Laboratory data

When Ni (above Curie temperature, small H concentration, for H) is measured, the activation energy of diffusion is 0.42 eV.

When LiCoO2 (ceramic, Li tracer diffusion, sintered pellet, for Li, 473 to 773 K) is measured, the activation energy of diffusion is 0.75 eV.

When Fe (Im-3m, α, bcc, interstitial impurity, for N) is measured, the activation energy of diffusion is 0.8 eV.

When KBr (thermal anneal, no irradiation, for Mg, 673 to 883 K) is measured, the activation energy of diffusion is 1.2 eV.